Laboratory data

[measured] CeNi0.8Pt0.2 (Cmcm, CrB type): magnetic order = ferromagnetic
[measured] UIn3: magnetic order = antiferromagnetic
[measured] EuNiGe3 (I4mm, polycrystal, BaNiSn3 type): magnetic order = antiferromagnetic
[measured] Mn5Ge2 (κ): magnetic order = ferrimagnetic